Measured properties

Al2O3 (polycrystal, commercial alumina fibre, representative value) by measurement -> density 3.88 g/cm³
Nd2Pb(SiSe4)2 (trigonal, X-ray density) by measurement -> density 5.69 g/cm³
AlSb (F-43m, zincblende, solid at melting point, 1353 K) by measurement -> density 4.18 g/cm³
Pb2As2S5 (dufrenoysite) by measurement -> density 5.53 g/cm³
Ca4Al8Si16O48(H2O)16 (laumontite) by measurement -> density 2.3 g/cm³
UN2 by measurement -> density 11.73 g/cm³
Mg7Si2O14H6 (P63, phase A) by measurement -> density 2.96 g/cm³
BaCaB2O5 (P21/c, calculated from X-ray cell) by measurement -> density 3.759 g/cm³
GaSb (zinc blende) by measurement -> density 5.65 g/cm³
MgSO4(H2O)7 (monoclinic) by measurement -> density 1.69 g/cm³
Cu5LuSe4 (hexagonal, Cu5RTe4 type) by measurement -> density 6.75 g/cm³
K3Eu(Si2O7) (type A) by measurement -> density 3.41 g/cm³